Laboratory data

Zn0.995Al0.005O by measurement -> unit cell a = 3.25 Å, c = 5.206 Å
Sm(OH)2Cl (1s monoclinic) by measurement -> unit cell a = 6.186 Å
Nb2C (P63/mmc, hexagonal, Mo2C type) by measurement -> unit cell a = 3.126 Å, c = 4.965 Å
CsUF7 (Fm-3m) by measurement -> unit cell a = 5.51 Å
CsCl (Pm-3m, CsCl structure, 293 K) by measurement -> unit cell a = 4.12 Å
Ti4O7 (room-temperature triclinic, A-centred triclinic cell, 298 K) by measurement -> unit cell a = 5.593 Å, b = 7.125 Å, c = 12.456 Å
GaN (hexagonal) by measurement -> unit cell a = 3.186 Å, c = 5.18 Å
Sn24P19.3Br3.14I4.86 (Pm-3n, type-I clathrate) by measurement -> unit cell a = 10.914 Å
Y2Cl3N (α) by measurement -> unit cell a = 12.761 Å, b = 6.676 Å, c = 6.1 Å
TaCr2 (Fd-3m, C15) by measurement -> unit cell a = 6.95 Å
Ba2YCu3O7 (powder, orthorhombic, 298 K) by measurement -> unit cell a = 3.82 Å, b = 3.885 Å, c = 11.676 Å
La2C3 (I-43d, Pu2C3 type) by measurement -> unit cell a = 8.82 Å
Ca10(PO4)6(OH)1.94F0.06 (P63/m, apatite) by measurement -> unit cell a = 9.412 Å, c = 6.907 Å
BaCeO3 (perovskite, monoclinic pseudocubic cell, 8 formula units) by measurement -> unit cell a = 8.754 Å
MnNi (P4/mmm, L1_0) by measurement -> unit cell a = 3.72 Å, c = 3.52 Å
Bi2Se3 (R-3m) by measurement -> unit cell c = 28.64 Å
Gd2(Fe0.99Mo0.01)17 (R-3m, powder, Th2Zn17 type) by measurement -> unit cell a = 8.529 Å, c = 12.45 Å
HoNiSb (F-43m, MgAgAs type (half-Heusler)) by measurement -> unit cell a = 6.262 Å
Pb3In(PO4)3 (I-43d, powder, eulytite) by measurement -> unit cell a = 10.228 Å
RbZn4Ga5S12 (hexagonal setting, rhombohedral, along c) by measurement -> unit cell c = 9.115 Å
Cs3Ir(NO2)6 (J2_1 or related cubic structure) by measurement -> unit cell a = 11.19 Å
FePO4 (orthorhombic Pbca) by measurement -> unit cell a = 9.171 Å, b = 9.456 Å, c = 8.675 Å
CrRhO3 (R-3) by measurement -> unit cell a = 5.031 Å, c = 13.767 Å
K2Hg6S7 by measurement -> unit cell a = 13.805 Å, c = 4.08 Å